Experimental results

Task: give the experimental result for Al (623 K).
Answer: mean surface energy 1 J/m²

Task: give the experimental result for Al2O3 (2123 K).
Answer: mean surface energy 0.91 J/m²

Task: give the experimental result for Au.
Answer: mean surface energy 1.4 J/m²

Task: give the experimental result for Al2O3 (indirect determination, uncertain by up to 50%, 2123 K).
Answer: mean surface energy 0.91 J/m²